KAl2(PO4)2(OH)(H2O)2 (tinsleyite, monoclinic) by measurement -> unit cell a = 9.6 Å, b = 9.53 Å, c = 9.54 Å
PuSi2 (I41/amd, ThSi2 type, Si-rich) by measurement -> unit cell a = 3.97 Å, c = 13.72 Å
ZnS (P63mc, wurtzite, 300 K) by measurement -> unit cell a = 3.81 Å, c = 6.23 Å
Sb2S2O (kermesite, triclinic crystal described in 8 times larger monoclinic cell) by measurement -> unit cell a = 20.97 Å, b = 8.16 Å, c = 20.38 Å
RbUF6 by measurement -> unit cell a = 8.06 Å, b = 11.89 Å, c = 5.82 Å
PtO2 (powder, CdI2-type III, tripled c) by measurement -> unit cell a = 3.11 Å, c = 12.6 Å
Ag2Te (high-temperature, approximately C1 type, above 150 C) by measurement -> unit cell a = 6.57 Å
Ba(Mg0.5Os0.5)O3 ((NH4)3FeF6 type) by measurement -> unit cell a = 8.08 Å
LiCa4(BN2)3 (cubic) by measurement -> unit cell a = 7.11 Å
Ba0.96Pb0.04(UO2)2(V2O8)(H2O)5 (francevillite) by measurement -> unit cell a = 10.42 Å, b = 8.51 Å, c = 16.76 Å
ErAs (Fm-3m, NaCl type) by measurement -> unit cell a = 5.75 Å
AlSCl (orthorhombic) by measurement -> unit cell a = 8.09 Å, b = 10.52 Å, c = 3.86 Å
UAl7.5Cu4.5 (I4/mmm, ThMn12 type) by measurement -> unit cell a = 8.79 Å, c = 5.12 Å
Cu0.9754Ti0.0246 (Fm-3m, A1 (fcc)) by measurement -> unit cell a = 3.63 Å
NaTiOPO4 (orthorhombic) by measurement -> unit cell a = 12.66 Å, b = 6.3 Å, c = 10.61 Å
TiSi2 (orthorhombic) by measurement -> unit cell b = 4.8 Å